{"formula": "Mn2Sn (powder, filled NiAs type, approximate; just below Curie point; field positive, for Sn, 250 K)", "source": "experimental", "hyperfine field [kOe]": 40}
{"formula": "(NH4)2FeF5 (β, site 2 (20% of Fe), for Fe, 4.2 K)", "source": "experimental", "hyperfine field [kOe]": 428}
{"formula": "Fe5Ge3 (P63/mmc, B8_2, 2a site, for Fe, 4.2 K)", "source": "experimental", "hyperfine field [kOe]": 142}
{"formula": "EuZn2 (extrapolated to 0 K, for Eu)", "source": "experimental", "hyperfine field [kOe]": 238}
{"formula": "Fe (saturation value, field negative in sign, for Fe)", "source": "experimental", "hyperfine field [kOe]": 339}
{"formula": "Y3Fe5O12 (dilute Cr3+ dopant at octahedral a-site, zero external field, for Cr, 4.2 K)", "source": "experimental", "hyperfine field [kOe]": 327.4}
{"formula": "LiFeCo3TeO8 (spinel, transferred field, from linewidth of unsplit spectrum, for Te, 77 K)", "source": "experimental", "hyperfine field [kOe]": 95}
{"formula": "PrSn3 (Pm-3m, Cu3Au type, seen by one third of Sn nuclei, for Sn)", "source": "experimental", "hyperfine field [kOe]": 67}
{"formula": "FeSn2 (film, alloy layer on tinplate, for Sn, 298 K)", "source": "experimental", "hyperfine field [kOe]": 24.5}
{"formula": "Co (Cu-65 impurity in Co host, for Cu, 283 K)", "source": "experimental", "hyperfine field [kOe]": 157.5}
{"formula": "Fe3B7O13Br (trigonal boracite, site C, for Fe, 4.2 K)", "source": "experimental", "hyperfine field [kOe]": 78.1}
{"formula": "CeNi2Sn2 (CaBe2Ge2 type, transferred field at Sn, from line broadening below 10 K, for Sn)", "source": "experimental", "hyperfine field [kOe]": 3}
{"formula": "Fe3O4 (Fd-3m, film, spinel, A-site Fe3+, surface layers of 100 nm film, for Fe)", "source": "experimental", "hyperfine field [kOe]": 481.4}
{"formula": "Co (Fm-3m, fcc, pure host, Co59, for Co, 0 K)", "source": "experimental", "hyperfine field [kOe]": 215}
{"formula": "Fe (dilute implanted 133Xe impurity, site with one vacancy neighbour, for Cs)", "source": "experimental", "hyperfine field [kOe]": 130}
{"formula": "Fe2Hf (site with 70.3 deg between hyperfine field and [111], for Fe, 300 K)", "source": "experimental", "hyperfine field [kOe]": 184}